Laboratory data

Experiment gives Ag2Ga2SiS6 (α, tetragonal) a unit cell of a = 5.716 Å, c = 9.802 Å.
Experiment gives BeNi (Pm-3m, CsCl type (B2)) a unit cell of a = 2.626 Å.
Experiments find that La6FeGe2S14 (hexagonal) has a unit cell of c = 5.85 Å.
Experiments find that Ag5Sn (hexagonal) has a unit cell of a = 2.966 Å, c = 4.782 Å.
Experiments find that SmRhPb (P-62m, powder, ZrNiAl type) has a unit cell of a = 7.695 Å, c = 3.876 Å.
Experiment gives MnZn13 (ξ, monoclinic) a unit cell of a = 13.483 Å, b = 7.663 Å, c = 5.134 Å.
Experiments find that MgSrSnSe4 (orthorhombic) has a unit cell of a = 21.76 Å, b = 21.859 Å, c = 13.406 Å.
Experiments find that Sb2O3 (Fd-3m, senarmontite (cubic)) has a unit cell of a = 11.1 Å.